Values from experiment

In the laboratory, LiTaO3 (at 632.8 nm, r33, unclamped, near-stoichiometric Li/Ta=0.992) shows a Pockels coefficient of 34 pm/V.

According to lab measurements, LiNbO3 (at 632.8 nm, 3m, r13, unclamped, congruent Li/Nb=0.972) has a Pockels coefficient of 10 pm/V.

In the laboratory, LiNbO3 (point group 3m, r51, unclamped) shows a Pockels coefficient of 33 pm/V.

In the laboratory, GaP (at 630 nm, cubic (-43m), r41, clamped) shows a Pockels coefficient of 1.1 pm/V.

According to lab measurements, KH2PO4 (at 632.8 nm, r63, unclamped, 295 K) has a Pockels coefficient of -9.9 pm/V.

According to lab measurements, CdTe (at 10600 nm, cubic, r41) has a Pockels coefficient of 6.8 pm/V.

According to lab measurements, Ba2NaNb5O15 (orthorhombic, r23, magnitude only, sign not determined) has a Pockels coefficient of 13 pm/V.

According to lab measurements, KH2PO4 (r63, unclamped) has a Pockels coefficient of 10 pm/V.

According to lab measurements, LiNbO3 (ferroelectric, 3m, r22, clamped) has a Pockels coefficient of 3.4 pm/V.

According to lab measurements, Ba2NaNb5O15 (at 633 nm, mm2, r42) has a Pockels coefficient of 92 pm/V.

In the laboratory, Bi12SiO20 (I23, sillenite, r41, clamped) shows a Pockels coefficient of 3.7 pm/V.

In the laboratory, GaAs (at 1150 nm, r41, unclamped) shows a Pockels coefficient of 1.4 pm/V.

In the laboratory, BaTiO3 (at 546 nm, tetragonal, r51) shows a Pockels coefficient of 1640 pm/V.

In the laboratory, LiNbO3 (at 633 nm, r33 (r333), unclamped, about 10 kHz) shows a Pockels coefficient of 31 pm/V.

In the laboratory, LiNbO3 (r22, unclamped, 546-633 nm) shows a Pockels coefficient of 7 pm/V.

In the laboratory, ZnTe (r41, 300 K) shows a Pockels coefficient of 3.9 pm/V.

In the laboratory, ZnS (at 630 nm, hexagonal (6mm), r33, clamped) shows a Pockels coefficient of 1.9 pm/V.

According to lab measurements, BaTiO3 (at 633 nm, r13, clamped) has a Pockels coefficient of 8 pm/V.

In the laboratory, CdS (at 630 nm, hexagonal (6mm), r13, clamped, magnitude, sign opposite to r33) shows a Pockels coefficient of 1.1 pm/V.

According to lab measurements, GaAs (at 10600 nm, r41, unclamped, Cr-doped) has a Pockels coefficient of 1.5 pm/V.

In the laboratory, LiNbO3 (r51, unclamped) shows a Pockels coefficient of 33 pm/V.

According to lab measurements, LiNbO3 (trigonal, effective coefficient r_c) has a Pockels coefficient of 19 pm/V.

In the laboratory, Bi4Ge3O12 (at 630 nm, eulytite, r41) shows a Pockels coefficient of 1 pm/V.

According to lab measurements, ZnSe (at 633 nm, r41 = r52 = r63) has a Pockels coefficient of 2 pm/V.

In the laboratory, CdS (at 630 nm, 6mm, r13, clamped) shows a Pockels coefficient of 1.1 pm/V.

According to lab measurements, KNbO3 (at 633 nm, unclamped) has a Pockels coefficient of 63 pm/V.

In the laboratory, CdS (at 1150 nm, r13, 298 K) shows a Pockels coefficient of 3.1 pm/V.

According to lab measurements, GaAs (F-43m, at 3390 nm, zincblende, r41, unclamped) has a Pockels coefficient of 1.2 pm/V.

In the laboratory, KNbO3 (orthorhombic, r51, unclamped) shows a Pockels coefficient of 120 pm/V.

In the laboratory, ZnTe (at 589 nm, r41, unclamped (low frequency)) shows a Pockels coefficient of 4.5 pm/V.

According to lab measurements, Bi12GeO20 (at 633 nm, r41, unclamped, absolute value) has a Pockels coefficient of 3.8 pm/V.

In the laboratory, Sn2P2S6 (at 633 nm, monoclinic, r111, clamped, 298 K) shows a Pockels coefficient of 50 pm/V.